Experimental results

| composition | cohesive energy [eV per atom], measured |
|---|---|
| Si | 4.6 |
| FeBr2 | 3.09 |
| Ni3S2 | 4.3 |
| In (tetragonal) | 2.52 |
| CoCl2 | 3.47 |
| Au (0 K) | 3.81 |
| GeO2 (hexagonal, 0 K) | 4.9094 |
| P (black phosphorus) | 3.43 |
| ThCl4 | 4.75 |
| Mg (sublimation energy) | 1.53 |
| K (Im-3m, bcc, enthalpy of sublimation) | 0.93 |
| Gd | 4.14 |